Values from experiment

- CaO: refractive index (measured) 1.82
- NH4H2PO4 (at 589 nm, tetragonal, along c, 298 K): refractive index (measured) 1.479
- MgSiO3 (at 589 nm, monoclinic): refractive index (measured) 1.66
- BaHPO4 (at 589 nm, orthorhombic, greatest principal value): refractive index (measured) 1.635